{"formula": "P (yellow, 282 K)", "source": "measured", "heat capacity [J/(mol K)]": 22.9}
{"formula": "Tm (293 K)", "source": "measured", "heat capacity [J/(mol K)]": 27}
{"formula": "NpO2 (298 K)", "source": "measured", "heat capacity [J/(mol K)]": 63.9}
{"formula": "Mo2B5", "source": "measured", "heat capacity [J/(mol K)]": 130}
{"formula": "SrMoO4 (298 K)", "source": "measured", "heat capacity [J/(mol K)]": 117.1}
{"formula": "Fe0.95O (wüstite, composition approximate, 298 K)", "source": "measured", "heat capacity [J/(mol K)]": 48.12}
{"formula": "VCl2 (298.15 K)", "source": "measured", "heat capacity [J/(mol K)]": 71.9}
{"formula": "Fe (mean over 0-100 C, 273 to 373 K)", "source": "measured", "heat capacity [J/(mol K)]": 25.1}
{"formula": "Ni (polycrystal, 99.5% commercial purity, 294 K)", "source": "measured", "heat capacity [J/(mol K)]": 26.8}
{"formula": "Th (Fm-3m, α (fcc), 293 K)", "source": "measured", "heat capacity [J/(mol K)]": 27.2}
{"formula": "Mn (γ, 293 K)", "source": "measured", "heat capacity [J/(mol K)]": 27.9}
{"formula": "K (273 K)", "source": "measured", "heat capacity [J/(mol K)]": 29}
{"formula": "Cu (nominal value of certified reference material, 293 K)", "source": "measured", "heat capacity [J/(mol K)]": 24}
{"formula": "Mn3O4 (298 K)", "source": "measured", "heat capacity [J/(mol K)]": 148.08}
{"formula": "Al2SiO5 (Pnma, sillimanite, 298 K)", "source": "measured", "heat capacity [J/(mol K)]": 122.2}
{"formula": "S (mean over range, 273 to 373 K)", "source": "measured", "heat capacity [J/(mol K)]": 24}